In the laboratory, Fe79B15.5Si3.5C2 (amorphous) shows a saturation magnetisation of 1.61 T.
In the laboratory, Ni0.4Zn0.6Mn0.02Fe1.9O4 shows a saturation magnetisation of 0.385 T.
In the laboratory, Mn0.61Zn0.35Fe2.04O4 (Fd-3m, spinel, 400 K) shows a saturation magnetisation of 0.157 T.
According to lab measurements, Ni0.96Co0.04 has a saturation magnetisation of 0.7 T.
According to lab measurements, Y3Fe5O12 (film, garnet, epitaxial film on (111) GGG) has a saturation magnetisation of 0.175 T.
In the laboratory, Dy (P63/mmc, hcp, low temperature) shows a saturation magnetisation of 3.85 T.
In the laboratory, CuFe2O4 (spinel, slowly cooled, 0 K) shows a saturation magnetisation of 0.201 T.
In the laboratory, Fe (bcc, bulk saturation flux density, 293 K) shows a saturation magnetisation of 2.16 T.
According to lab measurements, Fe2O3 (hematite, weak moment from spin canting) has a saturation magnetisation of 0.00314 T.
In the laboratory, Fe0.562Ni0.438 shows a saturation magnetisation of 1.6 T.
In the laboratory, Eu0.85Tm2.15Fe4.45Ga0.55O12 (film, garnet, 298 K) shows a saturation magnetisation of 0.07 T.
In the laboratory, (MnO)0.304(MgO)0.251(Fe2O3)0.444 (ceramic, sintered sphere, extrapolated to infinite field, 77 K) shows a saturation magnetisation of 0.44 T.
In the laboratory, Y3Fe5O12 (298 K) shows a saturation magnetisation of 0.163 T.
In the laboratory, Fe0.512Ni0.488 (50 mass% Ni) shows a saturation magnetisation of 1.6 T.
According to lab measurements, CuFe2O4 (Fd-3m, spinel) has a saturation magnetisation of 0.2227 T.
According to lab measurements, Fe (commercial purity, 99.95% Fe) has a saturation magnetisation of 2.14 T.
According to lab measurements, Y3Fe5O12 (film, garnet, epitaxial on (111) GGG, nominal composition) has a saturation magnetisation of 0.178 T.
In the laboratory, FePt (film, L1_0, film on MgO) shows a saturation magnetisation of 1.33 T.
According to lab measurements, Li0.5Fe2.5O4 (inverse spinel, 0 K) has a saturation magnetisation of 0.42 T.
According to lab measurements, Co2Cr0.6Fe0.4Al (bulk) has a saturation magnetisation of 0.839 T.
In the laboratory, Fe (high purity, 0.05% impurity) shows a saturation magnetisation of 2.15 T.
In the laboratory, Fe96.8Si3.2 (crystalline alloy) shows a saturation magnetisation of 2.04 T.
According to lab measurements, Y2.66Gd0.34Fe4.19Al0.67Mn0.09O12 (Ia-3d, ceramic, garnet, 0.8% porosity, extrapolated to H=0 from high fields, 298 K) has a saturation magnetisation of 0.0668 T.
According to lab measurements, BaFe12O19 (P63/mmc, film, magnetoplumbite, epitaxial c-axis textured film on MgO (111)) has a saturation magnetisation of 0.42 T.